{"formula": "CdTe (F-43m, zincblende, 300 K)", "source": "measured", "static permittivity": 10.2}
{"formula": "ZrO2 (film, vacuum evaporated, 298 K)", "source": "measured", "static permittivity": 25}
{"formula": "Ba0.7Sr0.3Ti0.95Nb0.05O3 (film, 300 nm thick film, Au and Pt electrodes)", "source": "measured", "static permittivity": 250}
{"formula": "KBr (Fm-3m, NaCl structure, 298 K)", "source": "measured", "static permittivity": 4.87}
{"formula": "C (Fd-3m, diamond, at 500 Hz, 293 K)", "source": "measured", "static permittivity": 5.7}
{"formula": "KI (Fm-3m, NaCl type)", "source": "measured", "static permittivity": 5.1}
{"formula": "BaTiO3 (ceramic, tetragonal, 298 K)", "source": "measured", "static permittivity": 1700}
{"formula": "PbTiO3 (tetragonal perovskite, approximate, along a, 298 K)", "source": "measured", "static permittivity": 200}